- AlAs (F-43m, zincblende): electron mobility (measured) 294 cm²/(V s)
- SiC (film, 1.2e+19 carriers per cm³, n-type, undoped polycrystalline plasma CVD film, deposited at 1040 C, C/Si 1.12, Hall): electron mobility (measured) 6.8 cm²/(V s)